Laboratory data

Measurements on Tl2Ba2CuO6.080 (Tl-2201, tetragonal, non-superconducting sample, for Ba-O) yield a bond length of 2.743 Å. Measurements on Cs2Mo6S6 (P63/m, Tl2Mo6Se6 type, within Mo3 triangle, for Mo-Mo) yield a bond length of 2.654 Å. Measurements on Pr2Zr3(MoO4)9 (R-3c, average, first Zr-O polyhedron, for Zr-O) yield a bond length of 2.076 Å. Measurements on Na2S (for Na-S) yield a bond length of 2.826 Å. Measurements on Mg (hexagonal, for Mg-Mg, 298 K) yield a bond length of 3.196 Å. Measurements on PbZrO3 (orthorhombic antiferroelectric perovskite, shortest Pb-O distance, for Pb-O) yield a bond length of 2.53 Å. By experiment, one obtains for Ca5(CrO4)3OH (apatite structure, Cr(V), tetrahedral, for Cr-O) a bond length of 1.66 Å. Measurements on MnSO4 (orthorhombic, 4 longer bonds of distorted MnO6 octahedron, for Mn-O) yield a bond length of 2.25 Å. By experiment, one obtains for Xe (fcc, solid, zero pressure, for Xe-Xe) a bond length of 4.33 Å. Measurements on ErRh4B4 (P42/nmc, primitive tetragonal, for Rh-Rh) yield a bond length of 2.634 Å. By experiment, one obtains for CuV2O6(H2O)2 (P2/c, shortest Cu-O, to water oxygen, for Cu-O) a bond length of 1.986 Å. Measurements on O(HgI)2(HgOH)ClO4 (Hg to hydroxyl oxygen, for Hg-O) yield a bond length of 1.98 Å. By experiment, one obtains for CO2 (Pa-3, dry ice, cubic, for C-O, 150 K) a bond length of 1.155 Å. By experiment, one obtains for Ta (bcc, for Ta-Ta) a bond length of 2.859 Å. Measurements on Mg2Pb (Fm-3m, fluorite type, for Mg-Pb) yield a bond length of 2.96 Å. Measurements on Ag3SeO3N (α, O...Ag bridge between molecules, for Ag-O) yield a bond length of 2.22 Å.